When BaPb0.75Bi0.25O3 (perovskite, for Pb/Bi-O) is measured, the bond length is 2.16 Å.

Researchers measured La (Im-3m, γ, bcc, W type, phase stable above 1141 K, for La-La) and found that its bond length is 3.69 Å.

When GeTe (rhombohedral α, short bond of split octahedron, for Ge-Te) is measured, the bond length is 2.844 Å.

When BaTaS3 (BaNiO3 type, metal-metal distance along chain of face-sharing octahedra, for Ta-Ta) is measured, the bond length is 2.87 Å.

Researchers measured Sm (rhombohedral, for Sm-Sm) and found that its bond length is 3.588 Å.

Researchers measured Na3AlBeSi2O8 (P21212, for Si-O) and found that its bond length is 1.66 Å.

Researchers measured Mg3Si4O10(OH)2 (talc, mean of tetrahedron, site Si2, for Si-O) and found that its bond length is 1.622 Å.

When MgO (Fm-3m, periclase, mean over coordination polyhedron, for Mg-O) is measured, the bond length is 2.106 Å.